Cr2GeC (211 MAX phase, calorimetric) | measured | Debye temperature 467 K
Be (elastic) | measured | Debye temperature 1442 K
Th (Fm-3m, fcc, from specific heat between θ/2 and θ, calorimetric) | measured | Debye temperature 140 K
W0.90Re0.10 (Im-3m, A2 (bcc), low-temperature limit, calorimetric) | measured | Debye temperature 375 K
Ge (Fd-3m, diamond, 298 K) | measured | Debye temperature 403 K
Ge (Fd-3m, diamond, 0 K) | measured | Debye temperature 370 K
Ti (mostly from low-temperature calorimetry) | measured | Debye temperature 420 K
KCl (elastic, 650 K) | measured | Debye temperature 208 K
Pd2Si (calorimetric) | measured | Debye temperature 337 K
Ta (bcc, approximate) | measured | Debye temperature 260 K
NaF | measured | Debye temperature 445 K
Nd (calorimetric, 298 K) | measured | Debye temperature 148 K
Au (low-temperature limit, calorimetric) | measured | Debye temperature 164 K
C (Fd-3m, diamond, from low-temperature T^3 specific heat, calorimetric) | measured | Debye temperature 2230 K
Nd (α, elastic, 0 K) | measured | Debye temperature 163 K
Er (elastic, 0 K) | measured | Debye temperature 188 K
Cu (calorimetric) | measured | Debye temperature 309 K
Mn (cubic (complex), calorimetric) | measured | Debye temperature 410 K
Ta (low temperature, calorimetric) | measured | Debye temperature 230 K
Rh0.65Ru0.35 (from 1.4 to 4.2 K data, calorimetric) | measured | Debye temperature 444.3 K
RbI (from specific heat between half and 1.5 times theta, calorimetric) | measured | Debye temperature 115 K
Nb3Al (Pm-3n, A15, calorimetric) | measured | Debye temperature 290 K
La (β) | measured | Debye temperature 142 K
Pt (fcc) | measured | Debye temperature 239 K
Gd (fit where Cv is about half the Dulong-Petit value, calorimetric) | measured | Debye temperature 152 K
Pt (low temperature limit) | measured | Debye temperature 240 K
Cu (approximate value, for use between 4 and 300 K) | measured | Debye temperature 310 K
Be (elastic) | measured | Debye temperature 1367 K
H2 (hcp, ortho-hydrogen, 53 K) | measured | Debye temperature 105 K
SnTe (Fm-3m, 4.5e+20 carriers per cm³, NaCl type, elastic) | measured | Debye temperature 170.5 K
Na (low-temperature limit; sample may be partly transformed from bcc to hcp, calorimetric) | measured | Debye temperature 158 K
NaCl (from elastic data, averaged over directions, elastic, 10 K) | measured | Debye temperature 320 K